Values from experiment

As measured, BiI3 (R-3, trigonal, D0_5 type) is found to have a unit cell of a = 7.52 Å, c = 20.73 Å.

As measured, Ag3Pb2Sb3S8 (diaphorite, monoclinic) is found to have a unit cell of b = 17.95 Å.

NaOH (orthorhombic) was studied experimentally, and its unit cell equals a = 3.4 Å, b = 11.32 Å, c = 3.4 Å.

NaH (Fm-3m, rock salt) was studied experimentally, and its unit cell equals a = 4.88 Å.